Laboratory data

Mn8Tl8Hg2(Sb21Pb2Tl)S48 (tsygankoite, monoclinic) | measured | unit cell a = 21.362 Å, b = 3.858 Å, c = 27.135 Å
RbPbBi3Se6 (hexagonal, 298 K) | measured | unit cell a = 4.179 Å, c = 25.383 Å